| compound | density [g/cm³], experimental |
|---|---|
| Cu3AsS4 (luzonite) | 4.478 |
| Fe2O3 (hematite) | 5.26 |
| Na3Li3Al2F12 (Ia-3d, cryolithionite, calculated from X-ray cell) | 2.77 |
| CaO (298 K) | 3.25 |
| Cu2SiTe3 (cubic or tetragonal, 300 K) | 5.47 |
| Ag2Cr2O7 (298 K) | 4.77 |
| FeSi | 6.162 |
| Pb2FeV3O11 (powder) | 5.52 |
| CaF2 (fcc) | 3.181 |
| Fe3O4 (Fd-3m, magnetite (spinel), 296 K) | 5.2 |
| TiN (face-centred cubic, 298 K) | 5.4 |
| GaAs (F-43m, zincblende, 300 K) | 5.35 |
| Al2Si2O5(OH)4 (kaolinite) | 2.609 |
| Pd (fcc) | 12.01 |
| Rh2Ge | 11 |
| Ge4Sb2Te7 (cubic, calculated from lattice parameters) | 6.307 |